- GaAs (acceptor (-/0), substitutional on cation site, for Fe): defect level above the valence band (measured) 0.49 eV
- Si (acceptor, ground state, thermal activation energy, crucible-grown, compensated, for B): defect level above the valence band (measured) 0.04445 eV
- Ge (for Mn): defect level above the valence band (measured) 0.17 eV
- Si (acceptor, substitutional, for Ga): defect level above the valence band (measured) 0.073 eV
- GaAs (F-43m, zincblende, acceptor, Ga site, for Mg): defect level above the valence band (measured) 0.028 eV
- Si (acceptor, X centre (acceptor-carbon complex), for Ga-C complex): defect level above the valence band (measured) 0.057 eV
- SiC (P63mc, 6H, donor, for V): defect level above the valence band (measured) 1.31 eV
- InSe (γ, acceptor, from compensated-semiconductor fit to hole concentration, for Cd): defect level above the valence band (measured) 0.45 eV
- InP (acceptor, for Hg): defect level above the valence band (measured) 0.098 eV
- SiC (P63mc, 6H, acceptor, thermal ionisation, for Sc): defect level above the valence band (measured) 0.24 eV
- Ge (first acceptor, substitutional, for Pt): defect level above the valence band (measured) 0.04 eV
- CdSe (single donor (0/+), for Cr): defect level above the valence band (measured) 0.64 eV